Measured properties

By experiment, one obtains for CaF2 (Fm-3m, at 750 nm, fluorite) a refractive index of 1.4311.

By experiment, one obtains for ZnS (Ag-doped) a refractive index of 2.356.

By experiment, one obtains for Cu5Pb2(UO2)2(SeO3)6(OH)6(H2O)2 (P-1, at 589 nm, demesmaekerite, least principal value) a refractive index of 1.835.

By experiment, one obtains for SiO2 (amorphous, at 587.56 nm, synthetic fused silica, 293 K) a refractive index of 1.4585.

Measurements on CaBe2(PO4)2 (P21/c, at 589 nm, hurlbutite, greatest principal value) yield a refractive index of 1.604.

Measurements on H2O (P63/mmc, at 589 nm, ice Ih, relative to vacuum, along c, 270.15 K) yield a refractive index of 1.3104.

Measurements on Cu (film, at 800 nm) yield a refractive index of 0.25.

Measurements on HgS (P3121, at 598.5 nm, cinnabar, along c) yield a refractive index of 3.256.

By experiment, one obtains for Mg3(BO3)2 (at 589 nm, kotoite, natural, Hol Kol, least principal value) a refractive index of 1.652.

By experiment, one obtains for NaAlSi2O6 (polycrystal, at 589 nm, jadeite) a refractive index of 1.66.

Measurements on Na2Ca(SO4)2 (at 589 nm, glauberite, least principal value) yield a refractive index of 1.515.

Measurements on AgI (at 589 nm, cubic) yield a refractive index of 2.2.

Measurements on H2O (at 671 nm, ice, along c) yield a refractive index of 1.308.

By experiment, one obtains for NaCl (Fm-3m, at 300 nm, rock salt) a refractive index of 1.61.

Measurements on Fe3(SO4)2(OH)5(H2O)2 (R3m, at 589 nm, carphosiderite, in the basal plane) yield a refractive index of 1.816.

By experiment, one obtains for Bi2O3 (film, at 600 nm, e-beam evaporated film) a refractive index of 2.7.